[measured] GdSr2RuCu2O8 (tetragonal, Birch-Murnaghan fit to 32 GPa, B0' = 8.5): bulk modulus = 147 GPa
[measured] CdSe (6-coordinate, high-pressure phase): bulk modulus = 74 GPa
[measured] SnTe (cubic, 300 K): bulk modulus = 43.5 GPa
[measured] EuTe (298 K): bulk modulus = 40 GPa
[measured] MgAl2O4 (spinel): bulk modulus = 195.7 GPa
[measured] BaWO4: bulk modulus = 57 GPa
[measured] Mg0.9849Li0.0151 (hexagonal, derived from measured stiffnesses, Voigt and Reuss averages equal, 298 K): bulk modulus = 35.4 GPa
[measured] CeAl2: bulk modulus = 69 GPa
[measured] Fe (polycrystal, electrolytic): bulk modulus = 168 GPa
[measured] PbSe: bulk modulus = 50 GPa
[measured] MnO2 (P42/mnm, pyrolusite, isothermal): bulk modulus = 260 GPa
[measured] PbTe (Fm-3m, rocksalt): bulk modulus = 39.8 GPa